## TiO2 (P42/mnm, rutile, recommended value, 99.997% pure, in the basal plane, 400 K)
Experimental results
thermal conductivity: 0.06 W/(cm K)

## SiC (6H)
Experimental results
thermal conductivity: 4.5 W/(cm K)

## Ge (solid at melting point, 1209 K)
Experimental results
thermal conductivity: 0.173 W/(cm K)

## NaCl (annealed in chlorine, 83 K)
Experimental results
thermal conductivity: 0.227 W/(cm K)

## AlN (grown by sublimation, 300 K)
Experimental results
thermal conductivity: 2.5 W/(cm K)

## CdTe (F-43m, zincblende, 300 K)
Experimental results
thermal conductivity: 0.075 W/(cm K)

## Fe (573 K)
Experimental results
thermal conductivity: 0.62 W/(cm K)

## Tl2SnTe5 (lattice part, 298 K)
Experimental results
thermal conductivity: 0.004 W/(cm K)

## NaCl (300 K)
Experimental results
thermal conductivity: 0.0661 W/(cm K)

## Ta (Im-3m, bcc, 841 K)
Experimental results
thermal conductivity: 0.68 W/(cm K)

## Re (1500 K)
Experimental results
thermal conductivity: 0.48 W/(cm K)

## GaN (wurtzite)
Experimental results
thermal conductivity: 2.3 W/(cm K)